Values from experiment

Fe70Ni10B20 (amorphous, metallic glass, 298 K) | measured | saturation magnetisation 1.51 T
Fe0.78Al0.22 (bcc, about 12 wt% Al, saturation induction, 298 K) | measured | saturation magnetisation 1.45 T
Fe3O4 (Fd-3m, spinel, 298 K) | measured | saturation magnetisation 0.603 T
SrFe12O19 (P63/mmc, M-type hexaferrite) | measured | saturation magnetisation 0.461 T
Mn0.55Zn0.37Fe2.08O4 (ceramic, hot-pressed, porosity below 0.1%, nominal composition) | measured | saturation magnetisation 0.503 T
CoPt (298 K) | measured | saturation magnetisation 0.99 T
Li0.5Fe2.5O4 (Fd-3m, spinel) | measured | saturation magnetisation 0.375 T
Sr2FeMoO6 (P4/mmm, double perovskite, not the low-temperature value) | measured | saturation magnetisation 0.25 T
Gd (P63/mmc, α, hcp, 0 K) | measured | saturation magnetisation 2.63 T
LaFeO3 (orthorhombic distorted perovskite, weak ferromagnetism of canted antiferromagnet, along c) | measured | saturation magnetisation 0.00829 T
Ni0.78Fe0.22 (approximate composition, typical value) | measured | saturation magnetisation 1.08 T
Fe2O3 (α, weak moment of canted antiferromagnet) | measured | saturation magnetisation 0.003 T
Fe0.7Si0.3 (amorphous) | measured | saturation magnetisation 1.22 T
Fe2O3 (γ, recording medium material) | measured | saturation magnetisation 0.465 T
LaCo5 (298 K) | measured | saturation magnetisation 0.91 T
CrO2 (approximate, pure CrO2) | measured | saturation magnetisation 0.603 T
Y0.9Eu1.9Yb0.2Al1.1Fe3.9O12 (Ia-3d, garnet) | measured | saturation magnetisation 0.0145 T
Fe80B20 (amorphous, 298 K) | measured | saturation magnetisation 1.58 T
Ni80Fe20 (bulk, 298 K) | measured | saturation magnetisation 1.05 T
Fe0.923Si0.077 (96Fe-4Si by weight) | measured | saturation magnetisation 1.95 T
BaGa0.2Fe11.8O19 (ceramic, M-type hexaferrite, sintered at 920 C with 3 wt% Bi2O3, about 4-7% porosity, fields to 15 kOe, 298 K) | measured | saturation magnetisation 0.31686 T
Y1.37Eu0.63Tm1.0Fe4.22Ga0.78O12 (film, garnet) | measured | saturation magnetisation 0.0554 T
Fe2O3 (γ, maghaemite, defect inverse spinel, approximate) | measured | saturation magnetisation 0.565 T
Fe0.51Ni0.49 (polycrystal, fcc, nominal 50 wt% Ni, saturation polarization) | measured | saturation magnetisation 1.6 T
Ni0.8059Fe0.1694Mo0.0247 | measured | saturation magnetisation 0.8 T
Gd0.42Cu0.58 (amorphous) | measured | saturation magnetisation 1.48 T
Fe65Co35 (saturation induction Bs) | measured | saturation magnetisation 2.43 T
Fe72Co8Si5B15 (amorphous) | measured | saturation magnetisation 1.7 T
Co17Y2 (298 K) | measured | saturation magnetisation 1.27 T
ErFeO3 (orthoferrite, weak net moment) | measured | saturation magnetisation 0.0081 T
Fe (saturation flux density, 99.95 wt% commercial-purity iron) | measured | saturation magnetisation 2.14 T
Ni50Fe50 (298 K) | measured | saturation magnetisation 1.596 T